Cu1.96S (djurleite, 298 K) was studied experimentally, and its monoclinic angle β equals 90.13 °.
As measured, Fe4(PO4)3(OH)3(H2O)5 (tinticite) is found to have a monoclinic angle β of 91.2 °.
BaCsP3O9(H2O)2 (293 K) was studied experimentally, and its monoclinic angle β equals 101.18 °.
Mn2Al3(SiO4)(Si2O7)(OH)3 (sursassite) was studied experimentally, and its monoclinic angle β equals 109 °.
Ag1.5Pb22As33.5S72 (argentobaumhauerite, monoclinic) was studied experimentally, and its monoclinic angle β equals 93.63 °.
As measured, BiK(PO3)4 (type III) is found to have a monoclinic angle β of 93 °.
As measured, (NH4)Ga1.95Fe1.05(PO4)3(H2O)2 (monoclinic) is found to have a monoclinic angle β of 108.47 °.
As measured, Lu2Si2O7 (powder, type C (monoclinic)) is found to have a monoclinic angle β of 101.86 °.